Laboratory data

Q: What bulk modulus has been measured for NaAlSi2O6 (clinopyroxene, isothermal, 300 K)?
A: 141.7 GPa.

Q: What bulk modulus has been measured for FeS2 (Pa-3, pyrite, derived from single-crystal elastic constants, 298 K)?
A: 147 GPa.

Task: give the experimental result for Ca5(PO4)3F (powder, apatite, natural mineral, isotropic compact, extrapolated from high pressure to full density).
Answer: bulk modulus 94 GPa

Task: give the experimental result for CsBr (from single-crystal elastic constants, 300 K).
Answer: bulk modulus 15.4 GPa

Q: What bulk modulus has been measured for Ir (Fm-3m, fcc, with pressure derivative 3.1, 300 K)?
A: 383 GPa.

Task: give the experimental result for MgSiO3 (akimotoite, adiabatic).
Answer: bulk modulus 212 GPa

Q: What bulk modulus has been measured for NaCl (isothermal, 750 K)?
A: 16.5 GPa.

Q: What bulk modulus has been measured for KCl (extrapolated to 0 K, 0 K)?
A: 20 GPa.

Q: What bulk modulus has been measured for Gd3Ga5O12 (Ia-3d, garnet, from measured elastic constants)?
A: 168 GPa.

Task: give the experimental result for Al (typical value).
Answer: bulk modulus 75 GPa

Q: What bulk modulus has been measured for Al2SiO5 (sillimanite, Voigt average from single-crystal constants)?
A: 175.1 GPa.

Task: give the experimental result for RuO2 (P42/mnm, rutile type, K' fixed at 4).
Answer: bulk modulus 270 GPa

Q: What bulk modulus has been measured for BN (t-BN)?
A: 17.5 GPa.

Task: give the experimental result for Al (0 K).
Answer: bulk modulus 79.4 GPa

Q: What bulk modulus has been measured for Fe (298 K)?
A: 163 GPa.

Task: give the experimental result for SiC (cubic).
Answer: bulk modulus 225 GPa